## ZnS (polycrystal, CVD, 298 K)
Lab-measured results
linear thermal expansion coefficient: 7.9 10⁻⁶/K

## Sn (I41/amd, β, 373 K)
Lab-measured results
linear thermal expansion coefficient: 23.8 10⁻⁶/K

## LiIO3 (in the basal plane, 200 K)
Lab-measured results
linear thermal expansion coefficient: 21 10⁻⁶/K

## Tb (P63/mmc, α, in the basal plane, 297 K)
Lab-measured results
linear thermal expansion coefficient: 9.3 10⁻⁶/K